Experimental results

compound, source, Curie-Weiss temperature [K]
"Ce5Rh3 (Pu5Rh3 type, for Ce)", measured, -45
Ni(NO3)2(H2O)2 (monoclinic), measured, -2.5
"La0.55Th0.45 (polycrystal, fcc, dilute Ce impurities in this host, host susceptibility subtracted, Curie-Weiss fit, for Ce)", measured, -76
"RbCuCl3 (γ, along c)", measured, -11